- HoBa2Cu3O7 (Pmmm, orthorhombic, Cu(2)-O(2) in-plane bond, for Cu-O): bond length (measured) 1.9 Å